Measured properties

Q: What effective paramagnetic moment has been measured for MnSn2 (I4/mcm, CuAl2 (C16) type, fit above 325 K, for Mn)?
A: 3.71 μB.

Task: give the experimental result for ReOF4 (for Re, 84.1 K).
Answer: effective paramagnetic moment 1.21 μB

Q: What effective paramagnetic moment has been measured for CeS2 (for Ce)?
A: 2.55 μB.

Task: give the experimental result for Gd2(SO4)3(H2O)8 (for Gd).
Answer: effective paramagnetic moment 7.9 μB

Q: What effective paramagnetic moment has been measured for Ba4Ir3O10 (monoclinic, for Ir, along a, 100 to 350 K)?
A: 1.78 μB.

Q: What effective paramagnetic moment has been measured for ReCl5 (Curie-Weiss fit, for Re, 77 to 300 K)?
A: 2.57 μB.

Task: give the experimental result for Cs2KNiF6 (below 100 K, low-spin Ni3+, approximate; moment is temperature dependent, for Ni).
Answer: effective paramagnetic moment 1.74 μB

Task: give the experimental result for PrCo2Si2 (I4/mmm, for Pr).
Answer: effective paramagnetic moment 3.7 μB

Task: give the experimental result for Sm2O3 (from room-temperature susceptibility, Curie law without Weiss constant, for Sm, 298 K).
Answer: effective paramagnetic moment 1.57 μB

Task: give the experimental result for Y2Co7B3 (P6/mmm, for Co).
Answer: effective paramagnetic moment 2.1 μB

Task: give the experimental result for CeIr4P9Ge3 (Im-3, filled skutterudite, for Ce).
Answer: effective paramagnetic moment 2.17 μB

Q: What effective paramagnetic moment has been measured for FeCl2(H2O)4 (for Fe)?
A: 5.18 μB.

Task: give the experimental result for Pr6O11 (for Pr, 296 K).
Answer: effective paramagnetic moment 2.77 μB

Task: give the experimental result for EuRu2Ge2 (for Eu).
Answer: effective paramagnetic moment 7.53 μB

Q: What effective paramagnetic moment has been measured for KEr(MoO4)2 (fit over 20-300 K, for Er, along c)?
A: 8.7 μB.

Task: give the experimental result for VI3 (for V, 90 K).
Answer: effective paramagnetic moment 3.5 μB

Q: What effective paramagnetic moment has been measured for Eu (polycrystal, bcc, for Eu)?
A: 8.3 μB.

Task: give the experimental result for MoCl3 (for Mo, 298 K).
Answer: effective paramagnetic moment 0.7 μB

Q: What effective paramagnetic moment has been measured for Ni (Fm-3m, fcc, for Ni)?
A: 1.6 μB.

Q: What effective paramagnetic moment has been measured for LaAlO3 (perovskite, dilute Ti on Al site, extrapolated to zero Ti content, much Ti(IV) suspected, for Ti)?
A: 0.86 μB.

Task: give the experimental result for TmP (Fm-3m, NaCl type, for Tm).
Answer: effective paramagnetic moment 7.6 μB

Q: What effective paramagnetic moment has been measured for UBe13 (Fm-3c, polycrystal, NaZn13 type, Curie-Weiss fit above 200 K, for U, 200 to 300 K)?
A: 2.99 μB.

Task: give the experimental result for SmOs2Si2 (for Sm).
Answer: effective paramagnetic moment 0.47 μB

Q: What effective paramagnetic moment has been measured for KFe2(PO4)2(OH)(H2O)2 (leucophosphite, single-temperature value near room temperature, lowered by antiferromagnetic coupling, for Fe)?
A: 5.13 μB.

Task: give the experimental result for K2MoF8 (for Mo, 298 K).
Answer: effective paramagnetic moment 0.2 μB

Task: give the experimental result for CeCo12B6 (R-3m, for Co).
Answer: effective paramagnetic moment 1.45 μB

Q: What effective paramagnetic moment has been measured for GdS1.90 (for Gd, 298 K)?
A: 7.15 μB.

Task: give the experimental result for ErNiAl (for Er).
Answer: effective paramagnetic moment 9.53 μB

Task: give the experimental result for Cs2RbNdF7 (for Nd).
Answer: effective paramagnetic moment 3.14 μB

Task: give the experimental result for Cs2NaYbCl6 (for Yb, 2.5 to 20 K).
Answer: effective paramagnetic moment 2.46 μB

Task: give the experimental result for NpPd3 (Pm-3m, AuCu3 type, for Np).
Answer: effective paramagnetic moment 2.7 μB

Task: give the experimental result for FeCl2 (R-3m, for Fe).
Answer: effective paramagnetic moment 5.26 μB